Experimental results

[experimental] Pr (273 K): thermal conductivity = 12.8 W/(m K)
[experimental] SiC (material of density 3.00 g/cm3): thermal conductivity = 200 W/(m K)
[experimental] NbN0.75 (293 K): thermal conductivity = 8 W/(m K)
[experimental] Al2O3 (ceramic, 99.9% pure, fine-grained, 470 K): thermal conductivity = 25 W/(m K)
[experimental] LiSrAlF6 (P-31c, colquiriite, Cr3+-doped laser crystal): thermal conductivity = 3.1 W/(m K)
[experimental] BAs (F-43m, zincblende, average bulk value, 298 K): thermal conductivity = 900 W/(m K)
[experimental] Ni (1000 K): thermal conductivity = 71.7 W/(m K)
[experimental] AlN (ceramic, 98% AlN ceramic, 298 to 573 K): thermal conductivity = 180 W/(m K)
[experimental] CoSb3 (Im-3, skutterudite, lattice part, lightly doped, approximate, 373 K): thermal conductivity = 8 W/(m K)
[experimental] SiO2 (amorphous, film, sputtered, density 2220 kg/m3, 298 K): thermal conductivity = 0.95 W/(m K)
[experimental] SiO2 (amorphous, vitreous silica, 298 K): thermal conductivity = 1.38 W/(m K)
[experimental] Ag (99.9% pure, 291 K): thermal conductivity = 408 W/(m K)